{"formula": "SrCl2 (298 K)", "source": "lab-measured", "static permittivity": 9.19}
{"formula": "AlN (ceramic, at 1 MHz, approximate)", "source": "lab-measured", "static permittivity": 8}
{"formula": "Nd0.42Ca0.58Zn0.144Mg0.016Ti0.74Al0.1O3 (ceramic, perovskite, microwave frequency)", "source": "lab-measured", "static permittivity": 44}
{"formula": "ZnS (P63mc, α, wurtzite, clamped, in the basal plane)", "source": "lab-measured", "static permittivity": 8.7}
{"formula": "TiO2 (film, polycrystalline MOCVD film on sulfur-passivated GaAs, annealed at 350 C)", "source": "lab-measured", "static permittivity": 52}
{"formula": "BaTiO3 (ceramic, 0.1 wt% Er additive, at 1 kHz, 300 K)", "source": "lab-measured", "static permittivity": 1117}
{"formula": "LiNbO3 (unclamped, in the basal plane)", "source": "lab-measured", "static permittivity": 84}
{"formula": "Al2O3 (film, evaporated)", "source": "lab-measured", "static permittivity": 8}
{"formula": "SiC (P63mc, 4H, 100 kHz to 1 MHz, in the basal plane, 298 K)", "source": "lab-measured", "static permittivity": 9.76}
{"formula": "Al2O3 (film, wet-chemically formed film)", "source": "lab-measured", "static permittivity": 10}
{"formula": "TiO2 (P42/mnm, rutile, at 10 kHz to 1 MHz, in the basal plane, 300 K)", "source": "lab-measured", "static permittivity": 86}
{"formula": "TiO2 (P42/mnm, rutile, at 1 MHz to 1 GHz)", "source": "lab-measured", "static permittivity": 80}